Laboratory data

As measured, Mg2SiO4 (β-phase (wadsleyite)) is found to have a pressure derivative of the bulk modulus of 4.3.
MgGeO3 (powder, ilmenite) was studied experimentally, and its pressure derivative of the bulk modulus equals 3.6.
As measured, Kr (solid) is found to have a pressure derivative of the bulk modulus of 7.8.
As measured, Ge (powder, equation-of-state fit) is found to have a pressure derivative of the bulk modulus of 4.3.
As measured, AlN (P63mc, wurtzite) is found to have a pressure derivative of the bulk modulus of 5.7.
As measured, LiF (isothermal) is found to have a pressure derivative of the bulk modulus of 5.1.
NaBr (298 K) was studied experimentally, and its pressure derivative of the bulk modulus equals 5.
As measured, SiO2 (α-quartz, adiabatic K_S, isothermal pressure derivative, 298 K) is found to have a pressure derivative of the bulk modulus of 6.4.
Mg2SiO4 (Imma, wadsleyite) was studied experimentally, and its pressure derivative of the bulk modulus equals 4.2.
As measured, CaO (powder, lime, isothermal) is found to have a pressure derivative of the bulk modulus of 4.2.
As measured, CsI (Pm-3m, CsCl structure, Murnaghan fit to 45 kbar) is found to have a pressure derivative of the bulk modulus of 4.5.
As measured, RbCl (298 K) is found to have a pressure derivative of the bulk modulus of 5.4.
MgO (isothermal, from equation-of-state fit, 300 K) was studied experimentally, and its pressure derivative of the bulk modulus equals 4.22.
As measured, Si (isentropic) is found to have a pressure derivative of the bulk modulus of 4.186.
As measured, Cu (Fm-3m, fcc) is found to have a pressure derivative of the bulk modulus of 5.29.
As measured, MgGeO3 (R-3, powder, ilmenite) is found to have a pressure derivative of the bulk modulus of 3.6.
Al2O3 (R-3c, corundum, 298 K) was studied experimentally, and its pressure derivative of the bulk modulus equals 4.3.
As measured, Ti2O3 (R-3c, α-Al2O3 type, isothermal modulus, Hill average, 296 K) is found to have a pressure derivative of the bulk modulus of 4.14.
As measured, Mg2SiO4 (Fd-3m, ringwoodite, hydrous with 2.50 wt% H2O) is found to have a pressure derivative of the bulk modulus of 5.4.
MgO (Birch-Murnaghan fit, 300 K) was studied experimentally, and its pressure derivative of the bulk modulus equals 4.35.
NaCl (Fm-3m, rock salt, adiabatic modulus, isothermal pressure derivative, 298 K) was studied experimentally, and its pressure derivative of the bulk modulus equals 4.93.
As measured, HgI2 (tetragonal) is found to have a pressure derivative of the bulk modulus of 8.6.
As measured, ZnO (P63mc, polycrystal, zincite, adiabatic modulus, 99% dense, 298 K) is found to have a pressure derivative of the bulk modulus of 4.78.
As measured, H2O (Pn-3m, ice VII, Birch-Murnaghan fit, extrapolated to zero pressure, 300 K) is found to have a pressure derivative of the bulk modulus of 4.2.
Fe (P63/mmc, ε (hcp), Vinet EOS fit, high-pressure phase extrapolated to zero pressure, 300 K) was studied experimentally, and its pressure derivative of the bulk modulus equals 5.82.
InAs (F-43m, zincblende) was studied experimentally, and its pressure derivative of the bulk modulus equals 6.8.
NH4Br (solid) was studied experimentally, and its pressure derivative of the bulk modulus equals 4.7.
As measured, Mg0.60Fe0.40O (polycrystal, approximate value) is found to have a pressure derivative of the bulk modulus of 6.2.
Fe (ε (hcp)) was studied experimentally, and its pressure derivative of the bulk modulus equals 5.33.
GaAs was studied experimentally, and its pressure derivative of the bulk modulus equals 4.8.
As measured, Mg2Si2O6 (Pbca, orthoenstatite, fit to data below 4 GPa) is found to have a pressure derivative of the bulk modulus of 15.
As measured, CaCO3 is found to have a pressure derivative of the bulk modulus of 3.1.